{"formula": "K2S (298 K)", "source": "measured", "formation enthalpy [kcal/mol]": -88}
{"formula": "B (amorphous, relative to beta crystalline boron, 298.15 K)", "source": "measured", "formation enthalpy [kcal/mol]": 0.9}
{"formula": "Li3N (weighted mean of two determinations, 298.15 K)", "source": "measured", "formation enthalpy [kcal/mol]": -39.42}
{"formula": "ZrH2 (298 K)", "source": "measured", "formation enthalpy [kcal/mol]": -39}
{"formula": "Ni3Si (298 K)", "source": "measured", "formation enthalpy [kcal/mol]": -35.5}
{"formula": "BaMoO4 (298 K)", "source": "measured", "formation enthalpy [kcal/mol]": -372.4}
{"formula": "Mn4N (ε)", "source": "measured", "formation enthalpy [kcal/mol]": -30}
{"formula": "SrO (Fm-3m, rock-salt, 298 K)", "source": "measured", "formation enthalpy [kcal/mol]": -141.1}
{"formula": "Na5P3O10 (form II, 298 K)", "source": "measured", "formation enthalpy [kcal/mol]": -1054}
{"formula": "RbBr(NH3)3", "source": "measured", "formation enthalpy [kcal/mol]": -150}
{"formula": "Sm2(SO4)3(H2O)8 (298 K)", "source": "measured", "formation enthalpy [kcal/mol]": -1509.7}
{"formula": "Li2O (298 K)", "source": "measured", "formation enthalpy [kcal/mol]": -143.4}
{"formula": "RbOH (298 K)", "source": "measured", "formation enthalpy [kcal/mol]": -98.9}
{"formula": "Ag2Se (298 K)", "source": "measured", "formation enthalpy [kcal/mol]": -9}
{"formula": "Zn(NO3)2(H2O)4 (298 K)", "source": "measured", "formation enthalpy [kcal/mol]": -405.76}
{"formula": "VC0.88", "source": "measured", "formation enthalpy [kcal/mol]": -24.1}
{"formula": "Li2O (Fm-3m, anti-fluorite, 298 K)", "source": "measured", "formation enthalpy [kcal/mol]": -142.6}
{"formula": "CoF2 (298 K)", "source": "measured", "formation enthalpy [kcal/mol]": -157}
{"formula": "NiCl2", "source": "measured", "formation enthalpy [kcal/mol]": -74}
{"formula": "GeO2 (apparently amorphous form, 298 K)", "source": "measured", "formation enthalpy [kcal/mol]": -129.2}
{"formula": "WC (298 K)", "source": "measured", "formation enthalpy [kcal/mol]": -9.69}
{"formula": "KF(HF)2 (298 K)", "source": "measured", "formation enthalpy [kcal/mol]": -296.7}
{"formula": "PdHg", "source": "measured", "formation enthalpy [kcal/mol]": -11.3}
{"formula": "Hg2Br2 (298 K)", "source": "measured", "formation enthalpy [kcal/mol]": -49.42}